Experimental results

[experimental] FeTe (nominal formula, Fe(1+delta)Te with small excess Fe): magnetic order = antiferromagnetic
[experimental] CePd0.5Ni0.5 (Cmcm, CrB type): magnetic order = ferromagnetic
[experimental] NdPt2 (Laves phase): magnetic order = ferromagnetic
[experimental] Dy0.6Lu0.4Ni2B2C (polycrystal): magnetic order = antiferromagnetic